The bandgap is 0 eV for PdSb2, 0.2 eV for PdSe, 0 eV for CaPd2Bi2 and 0 eV for PdTl2.